Measurements on Cu (Hall, 298 K) yield an electron mobility of 34.8 cm²/(V s).
By experiment, one obtains for GaAs (semi-insulating, Cr-doped, Hall, 420 K) an electron mobility of 2600 cm²/(V s).
By experiment, one obtains for CuIn3Se5 (film, 7e+17 carriers per cm³, n-type, contains about 3 at.% Na) an electron mobility of 3.4 cm²/(V s).
Measurements on InSb (intrinsic, Hall constant -380 cm3/As, 298 K) yield an electron mobility of 78000 cm²/(V s).
By experiment, one obtains for AlSb (highest value obtained, drift, 300 K) an electron mobility of 200 cm²/(V s).
By experiment, one obtains for CdS (high purity, 300 K) an electron mobility of 250 cm²/(V s).
By experiment, one obtains for TlSn2I5 (drift) an electron mobility of 94 cm²/(V s).
By experiment, one obtains for ZnO (film, 2.1e+18 carriers per cm³, n-type, PLD film on sapphire, deposited at 700 C, in the basal plane, Hall, 300 K) an electron mobility of 18.5 cm²/(V s).